Measured properties

Ge (for In-vacancy pair) | measured | defect level above the valence band 0.33 eV
Si (donor level, for divacancy) | measured | defect level above the valence band 0.18 eV
GaAs (acceptor, Cr2+ ground state, Ga site, for Cr) | measured | defect level above the valence band 0.75 eV
Ge (acceptor, for vacancy) | measured | defect level above the valence band 0.2 eV
ZnS (film, uncontrolled impurity, from PL line using assumed gap 3.68 eV, for Cu, 4.7 K) | measured | defect level above the valence band 1.3 eV
C (diamond, acceptor, substitutional, for B) | measured | defect level above the valence band 0.4 eV
GaAs (acceptor, for Cu) | measured | defect level above the valence band 0.24 eV
Ge (acceptor (-/0), substitutional, for B) | measured | defect level above the valence band 0.01 eV
SiC (4H, acceptor, for B) | measured | defect level above the valence band 0.3 eV
Si (COOV, irradiation-induced, for carbon-oxygen-vacancy complex) | measured | defect level above the valence band 0.35 eV
Si (for Zn) | measured | defect level above the valence band 0.55 eV
Si (isolated S+ centre, B-codoped, for S) | measured | defect level above the valence band 0.59 eV